Measured properties

As measured, Be (combined ion backscattering and 64Cu tracer data, for Cu, along c, 693 to 1273 K) is found to have an activation energy of diffusion of 2.05 eV.
Si (substitutional-limited, for Au, 973 to 1573 K) was studied experimentally, and its activation energy of diffusion equals 2.04 eV.
Fe75Si25 (Fm-3m, DO3, for Ge) was studied experimentally, and its activation energy of diffusion equals 3.25 eV.
Fe1.67Ge (P63/mmc, B8_2 (Ni2In type), β, printed as Q/R, for Mn, in the basal plane) was studied experimentally, and its activation energy of diffusion equals 2.84 eV.
Si (low dopant concentration, for P, 1173 to 1573 K) was studied experimentally, and its activation energy of diffusion equals 3.7 eV.
As measured, Fe (dilute, for C, 1184 to 1665 K) is found to have an activation energy of diffusion of 1.4452 eV.
As measured, GaP (for S, 1393 to 1578 K) is found to have an activation energy of diffusion of 4.7 eV.
Pb (Pb against 8.4-52.7 at.% Tl alloys, for Tl, 543 to 588 K) was studied experimentally, and its activation energy of diffusion equals 1.0668 eV.
Fe (γ, for Nb) was studied experimentally, and its activation energy of diffusion equals 2.96 eV.
Si (intrinsic doping conditions, for B) was studied experimentally, and its activation energy of diffusion equals 3.5 eV.
As measured, CaO (neutron-irradiated, 37Ar tracer, depends on neutron dose, for Ar, 1373 to 2073 K) is found to have an activation energy of diffusion of 3.5 eV.
As measured, SiO2 (for Ga) is found to have an activation energy of diffusion of 4.17 eV.
As measured, Si (substitutional Au, for Au) is found to have an activation energy of diffusion of 2.04 eV.
PbSe (doped with 0.5 mol% Ag2Se, for Pb, 773 to 1073 K) was studied experimentally, and its activation energy of diffusion equals 0.543 eV.
As measured, SiO2 (amorphous, interstitial molecular oxygen, for O2) is found to have an activation energy of diffusion of 1.1599 eV.
As measured, Fe (fcc, approximate, interstitial mechanism, for C) is found to have an activation energy of diffusion of 1.4744 eV.